Laboratory data

[measured] Ca3N2: formation enthalpy = -431.8 kJ/mol
[measured] K2S (298 K): formation enthalpy = -420 kJ/mol
[measured] Mo2C (cph metal sublattice, 298 K): formation enthalpy = -46 kJ/mol
[measured] LiF (Fm-3m, 298 K): formation enthalpy = -616.93 kJ/mol
[measured] FeS2: formation enthalpy = -170 kJ/mol
[measured] CrSi (298.15 K): formation enthalpy = -60.41 kJ/mol
[measured] V3O7 (298 K): formation enthalpy = -2327.9 kJ/mol
[measured] LiNO3 (298 K): formation enthalpy = -482 kJ/mol
[measured] NH4F (solid, 298 K): formation enthalpy = -467 kJ/mol
[measured] TiC (fcc metal sublattice, 298 K): formation enthalpy = -184 kJ/mol
[measured] MnO (298 K): formation enthalpy = -384 kJ/mol
[measured] PtS (298 K): formation enthalpy = -83.1 kJ/mol